Experimental results

compound, source, electronic permittivity
NaBr (from n squared), measured, 2.6
"Pb0.63Sn0.37Te (2.3e+20 carriers per cm³, p-type, 77 K)", measured, 34.7
"HgSe (2.4e+18 carriers per cm³, at 16300 nm, lattice part, derived from reflection minimum and measured electron mass)", measured, 14
ZrSiO4 (from refractive index squared), measured, 3.8
LiCl (optical), measured, 2.75
PbSe (rock-salt), measured, 23
"CaSO4 (anhydrite, at optical frequencies, along c)", measured, 2.61
"GaN (P63mc, wurtzite)", measured, 5.3
TmTe (Fm-3m), measured, 4.5
"NaI (Fm-3m, NaCl structure, square of refractive index)", measured, 2.91
"LaB6 (polycrystal, bound-electron part, from ε' versus squared wavelength)", measured, 13.5
"SrO (Fm-3m, rock-salt)", measured, 3.2
GaAs (300 K), measured, 10.1
"NaAlSi2O6(H2O) (analcime, above 10^12 Hz)", measured, 2.21
LiCl (from n squared), measured, 2.8
InP (300 K), measured, 9.6
"AgCl (Fm-3m, rocksalt)", measured, 3.97
"AgBr (Fm-3m, rocksalt)", measured, 4.25
AlAs (printed as refractive index squared), measured, 8.16
"SnO2 (P42/mnm, rutile, low temperature)", measured, 3.92
Ge, measured, 15.9
In2O3, measured, 4.08
"Yb2O3 (film, optical region, evaporated thin film)", measured, 3.62
"Si3N4 (amorphous, film, at 500 nm, CVD film, visible range, approximate value)", measured, 4
InP (square of refractive index), measured, 9
"HfSSe (P-3m1, CdI2 type, in the basal plane, 298 K)", measured, 9.8
CuGaSe2 (in the basal plane), measured, 8.2
MgO (two-oscillator Lorentz fit), measured, 3.01
"CuAlSe2 (at 3000-4000 cm-1, along c)", measured, 6.67
AgBr (298 K), measured, 4.62
"CdCr2Se4 (spinel, 295 K)", measured, 11
"InP (F-43m, zincblende, from oscillator fit)", measured, 9.61